Measured properties

- TiAl (P4/mmm, L1_0, superlattice intrinsic stacking fault (SISF), analysed as cubic): stacking-fault energy (experimental) 0.06 J/m²
- Ag (intrinsic): stacking-fault energy (experimental) 0.017 J/m²